Band-gap energy
- Cd4GeSe6: 1.77 eV
- GeAs2: 1.06 eV